- IrSb3 (skutterudite): density (experimental) 9.35 g/cm³
- Lu3Al5O12 (garnet): density (experimental) 6.69 g/cm³